Values from experiment

compound, source, unit cell
Sr1.95Eu0.05Si5N8 (powder), lab-measured, "a = 5.705 Å, b = 6.8 Å, c = 9.317 Å"
"AmF3 (P-3c1, LaF3 type)", lab-measured, "a = 7.044 Å, c = 7.225 Å"